Experimental results

## SiO2 (amorphous, transparent silica glass, 300 K)
Experimental results
thermal conductivity: 1.361 W/(m K)

## Au (at STP)
Experimental results
thermal conductivity: 315 W/(m K)

## H2 (solid, solid, para with 0.5% ortho, 10 K)
Experimental results
thermal conductivity: 3 W/(m K)

## BeO (ceramic, 99.5% pure, approximate, 298 K)
Experimental results
thermal conductivity: 280 W/(m K)

## Al2O3 (α)
Experimental results
thermal conductivity: 30.1 W/(m K)

## ThS (95.59% dense, 573 K)
Experimental results
thermal conductivity: 34.3 W/(m K)

## Al3Mg2 (polycrystal, β, 300 K)
Experimental results
thermal conductivity: 42 W/(m K)

## Cu (100 K)
Experimental results
thermal conductivity: 500 W/(m K)

## GdB6 (Pm-3m, CaB6 type)
Experimental results
thermal conductivity: 20.5 W/(m K)

## CoFe2O4 (Fd-3m, inverse spinel, approximate, 298 K)
Experimental results
thermal conductivity: 6.28 W/(m K)

## Cd (293 K)
Experimental results
thermal conductivity: 92.5 W/(m K)

## Al2O3 (R-3c, ceramic, α (corundum), 99.9% pure, 1073 K)
Experimental results
thermal conductivity: 6.28 W/(m K)

## Yb0.45Y2.55Al5O12 (202 K)
Experimental results
thermal conductivity: 9 W/(m K)

## Ta2Be17 (1755 K)
Experimental results
thermal conductivity: 32.7 W/(m K)

## Al2SiO5 (kyanite, mean over directions, natural, 298 K)
Experimental results
thermal conductivity: 14.1 W/(m K)

## KBr (83 K)
Experimental results
thermal conductivity: 9.62 W/(m K)